Values from experiment

compound	thermal conductivity (lab-measured) [W/(m K)]
Ni (273 to 473 K)	79.5
Ni (1073 K)	73.3
PbS (natural, 1.48e17 cm-3 at 300 K, 300 K)	2.6
BeO (polycrystal, pure, hot pressed, 311 K)	218
(SnS)1.2(TiS2)2 (ceramic, misfit layer, lattice part, n-type, spark plasma sintered, 700 K)	0.3
Mn (300 K)	7.82
Ca3AlSb3 (Pnma, lattice part, 1000 K)	0.6
WSe2 (film, cross-plane, randomly stacked disordered layers, along c, 300 K)	0.05
TiO2 (ceramic, 0% porosity, 1073 K)	3.3
Ti (P63/mmc, α, 273 to 373 K)	15.1
Si0.7Ge0.3 (p-type, doped thermoelectric alloy, 300 K)	4.9
VSi2 (293 K)	25
CaCO3 (calcite, 83 K)	20
ZrB2 (ceramic, 773 K)	67
Al (99% pure, 223 K)	208
Mn5Si3 (293 K)	6.699
BaTiO3 (ceramic)	2.5
H2O (P63/mmc, ice Ih)	2.23
P (film, black phosphorus, 9.5 nm thick flake, along zigzag)	20
Nb (normal state, typical, depends on purity, 1 K)	25
Sn (273 K)	62.3
Ta (2000 K)	60
TaB2 (P6/mmm, AlB2 type, 473 K)	13.8
Al2O3 (ceramic, 99.6% pure, 3.88 g/cm3, 373 K)	25.5